Experimental results

Q: What Vickers hardness has been measured for Si3N4 (ceramic, HIP sintered)?
A: 1500 kgf/mm².

Task: give the experimental result for Cu (polycrystal, annealed after cold work, typical of commercial-purity grades).
Answer: Vickers hardness 45 kgf/mm²